compound & method & Pockels coefficient [pm/V] \\
\hline
LiNbO3 (at 630 nm, r33, low frequency) & experiment & 31 \\
LiNbO3 (at 632.8 nm, r33, unclamped, near-stoichiometric Li/Nb=0.99) & experiment & 38 \\
KNbO3 (at 632.8 nm, r232 (r42), clamped) & experiment & 360 \\
InP (F-43m, zincblende, r41, 300 K) & experiment & 1.3 \\